Experimental results

- Ti (Im-3m, β (bcc), high-temperature range of non-Arrhenius data, single-process fit, for Fe, 1673 to 1923 K): diffusion prefactor D0 (lab-measured) 0.073 cm²/s
- NbNi3 (pseudo-hexagonal, for Ni, 1405 to 1525 K): diffusion prefactor D0 (lab-measured) 300 cm²/s
- Au (for Au): diffusion prefactor D0 (lab-measured) 0.091 cm²/s
- Ni (1 at% Al, for Al): diffusion prefactor D0 (lab-measured) 1.9 cm²/s
- Na (Im-3m, polycrystal, bcc, for Na, 273 to 371 K): diffusion prefactor D0 (lab-measured) 0.14 cm²/s
- Pb (starting concentration 1 at% Cd, for Cd, 440 to 525 K): diffusion prefactor D0 (lab-measured) 0.0019 cm²/s
- Ti0.957Fe0.043 (for Fe, 1123 to 1523 K): diffusion prefactor D0 (lab-measured) 0.092 cm²/s
- Nb0.025Zr0.95Mo0.025 (polycrystal, for Zr, 1473 to 1773 K): diffusion prefactor D0 (lab-measured) 0.009 cm²/s
- GaAs (F-43m, zincblende, for Sn): diffusion prefactor D0 (lab-measured) 0.038 cm²/s
- ZnS (self-diffusion, argon ambient, near minimum total pressure, for S, 873 to 1073 K): diffusion prefactor D0 (lab-measured) 0.0021 cm²/s
- Y2O3 (doped with 0.3 mol% ZrO2, oxygen pressure 150 Torr, for O, 1488 to 1943 K): diffusion prefactor D0 (lab-measured) 7.5e-05 cm²/s
- Ag0.945Ge0.055 (for Ag, 973 to 1048 K): diffusion prefactor D0 (lab-measured) 2.2 cm²/s